Measured properties

Researchers measured Cu2In4Te7 (F-43m, sphalerite) and found that its unit cell is a = 6.16 Å. When RbY(NH2)4 is measured, the unit cell is a = 6.05 Å, b = 6.77 Å, c = 8.76 Å. Researchers measured ZrB2 and found that its unit cell is a = 3.17 Å, c = 3.53 Å. When Cu0.5Mg0.5ZnTiO4 (Fd-3m, powder, spinel) is measured, the unit cell is a = 8.439 Å. Researchers measured Mn (γ, tetragonal, face-centred cell, Z = 4) and found that its unit cell is c = 3.556 Å. Researchers measured Bi2Sr2CaCu2O8 (Bi2212, orthorhombic) and found that its unit cell is a = 5.395 Å, b = 5.39 Å, c = 30.65 Å. When Tb3Co2Ge4 (Tb3Co2Ge4 type, B2/m setting, unique axis c, gamma 107.72 deg) is measured, the unit cell is a = 10.692 Å, b = 8.067 Å, c = 4.164 Å. When Rh2NiGe (298 K) is measured, the unit cell is a = 5.888 Å. Researchers measured YbNiBN (tetragonal) and found that its unit cell is a = 3.431 Å, c = 7.487 Å. When Nd4GeO8 (M type, orthorhombic) is measured, the unit cell is a = 7.475 Å, b = 5.727 Å, c = 17.927 Å. When Ce4.2Co3Pu2.8 (cubic cell, approximate composition, Ce-poor limit) is measured, the unit cell is a = 13.46 Å. When Pb2GeS4 (α, monoclinic) is measured, the unit cell is a = 8.01 Å.